| compound | defect level above the valence band [meV], experimental |
|---|---|
| CdTe (acceptor, substitutional on Cd site, for Au) | 263 |
| Si (acceptor level, p-type oxygen-rich Si annealed at 430 °C for 140 min, for oxygen thermal donor) | 350 |
| GaAs (film, Cu-related hole trap, apparent activation energy, LPE, for Cu) | 440 |
| ZnO (acceptor activation energy, for As) | 119 |
| Ge (acceptor, ground state, for B) | 10 |
| CdTe (acceptor, Cd site, for Ag) | 108 |
| Ge (acceptor, ground state, for Al) | 11 |
| GaAs (film, acceptor, for Zn) | 31 |
| InP (film, acceptor, approximate, MBE-grown, for Mn) | 240 |
| InSb (acceptor, from absorption edge with gap taken as 235.7 meV, for Zn or Cd, 10 K) | 7.9 |
| Ge (double acceptor, 1 MeV irradiated, P or As doped, for divacancy-donor complex (P or As)) | 100 |
| SiC (4H, shallow acceptor, for Al) | 200 |
| GaN (wurtzite, acceptor, approximate ionization energy, for Mg) | 200 |
| GaAs (acceptor, on Ga site, for Cd) | 35 |
| Al0.7Ga0.3N (film, acceptor, thermal activation energy, approximate, for Mg) | 400 |
| GaAs (acceptor, hole trap HB4, seen in Cu-doped material, for Cu) | 440 |
| ZnSe (acceptor, from fit of hole concentration against temperature, for Li) | 85 |
| GaN (acceptor, Ga site, low-doping limit, approximate, for Mg) | 208 |
| GaP (for Ni) | 920 |
| Si (for O) | 350 |
| InSb (acceptor ground state, extrapolated to zero magnetic field, p-type bicrystal with 5E15 cm-3 net acceptors, for shallow acceptor (Cd or Zn), 1.8 K) | 9 |
| Ge (double acceptor, neutral, substitutional, for Hg) | 92 |
| SiC (cubic, acceptor, for B) | 735 |
| GaN (P63mc, wurtzite, acceptor, activation energy, for Mg) | 170 |